Values from experiment

compound, source, Frenkel pair formation energy [eV]
"UO2 (derived with a defect model, for O)", experimental, 3.5
"PbF2 (Fm-3m, β, anion Frenkel pair, for F)", experimental, 1.07